Table 2. Band gap of some solids
Material	E_g (eV)
Pb2P2Se6	1.88
Pb2V3Se5O18	3.14